Values from experiment

composition & method & electron mobility [cm²/(V s)] \\
\hline
GaP (zincblende, 300 K) & experiment & 150 \\
ZnSe (film, 1.5e+16 carriers per cm³, CVD film, nominally undoped, 298 K) & experiment & 210 \\